Measured properties

Task: give the experimental result for V2TiO5 (at 589 nm, berdesinskiite, higher value of bireflectance pair).
Answer: reflectance 21 %

Task: give the experimental result for InAs (at 24000 nm, polished surface).
Answer: reflectance 28 %

Q: What reflectance has been measured for NiTe2 (P-3m1, at 580 nm, melonite, R2 of bireflectance pair, polished section)?
A: 60 %.

Q: What reflectance has been measured for Se (P3121, at 580 nm, trigonal, along c)?
A: 37 %.

Task: give the experimental result for AgFe2S3 (Cmce, at 580 nm, sternbergite, R1, lower reflectance of anisotropic section).
Answer: reflectance 33 %

Task: give the experimental result for Pb2Mn2Si2O9 (Pbcn, at 580 nm, kentrolite, R2, maximum reflectance direction).
Answer: reflectance 15 %

Q: What reflectance has been measured for Hg3S2Cl2 (I213, at 546 nm, corderoite)?
A: 16 %.

Task: give the experimental result for MnS (alabandite, polished mineral).
Answer: reflectance 23 %

Q: What reflectance has been measured for Na (at 472 nm, computed from measured optical constants)?
A: 95 %.

Task: give the experimental result for Fe2O3 (at 590 nm, mean value, strongly anisotropic).
Answer: reflectance 26 %

Q: What reflectance has been measured for TiO2 (at 10000 nm)?
A: 4 %.

Q: What reflectance has been measured for Si (at 546 nm)?
A: 36 %.

Q: What reflectance has been measured for V (at 579 nm, computed from measured optical constants)?
A: 58 %.

Q: What reflectance has been measured for Fe (at 600 nm, mainly polished surfaces, 298 K)?
A: 57 %.

Q: What reflectance has been measured for Ag2Se (naumannite, white light (3050 K source), relative to pyrite 54.5%, mean over orientations, 298 K)?
A: 33 %.

Task: give the experimental result for Co3S4 (Fd-3m, at 580 nm, linnaeite).
Answer: reflectance 45 %

Q: What reflectance has been measured for Pd (film, at 644 nm, 298 K)?
A: 81 %.

Q: What reflectance has been measured for Ni (at 1400 nm)?
A: 82 %.

Q: What reflectance has been measured for Al (at 600 nm)?
A: 91 %.

Task: give the experimental result for W (at 1060 nm, listed for 0.9-1.1 um band).
Answer: reflectance 62 %

Q: What reflectance has been measured for PbAs2S4 (P21/c, at 640 nm, sartorite, R2, polished section)?
A: 34 %.

Q: What reflectance has been measured for Ca2Al2SiO7 (at 589 nm, gehlenite)?
A: 6.2 %.

Q: What reflectance has been measured for AgSbS2 (at 600 nm, miargyrite, unpolarised, mean of measurements)?
A: 31 %.

Q: What reflectance has been measured for Zn (at 1650 nm, along c)?
A: 88 %.